Reported measurements

compound & method & static permittivity \\
\hline
HfO2 (approximate, gate dielectric) & experiment & 22 \\
CaSnO3 (ceramic) & experiment & 16 \\
PbCO3 (along the axis labelled alpha, along alpha) & experiment & 25 \\
SnO2 (P42/mnm, rutile, along c) & experiment & 9.6 \\
Y2O3 (film, thick film, sputtered) & experiment & 17 \\
CaCO3 (R-3c, calcite, 300 K) & experiment & 8 \\
Bi2Mo2O9 (ceramic, at microwave frequency) & experiment & 38 \\
LiTaO3 (high frequency, clamped, along c) & experiment & 43 \\